Measured properties

[lab-measured] SnCl2(H2O)2 (relative to grey Sn, for Sn): isomer shift = 1.7 mm/s
[lab-measured] CePt2 (195Pt 130 keV transition, relative to Pt metal, for Pt, 4.2 K): isomer shift = -1.61 mm/s
[lab-measured] Sn2(NCS)I3 (against alpha-Sn, for Sn, 80 K): isomer shift = 1.69 mm/s
[lab-measured] Fe3B (powder, tetragonal, against alpha-Fe; site 1 (28.4 T); component in ball-milled powder mixture, for Fe, 298 K): isomer shift = 0.08 mm/s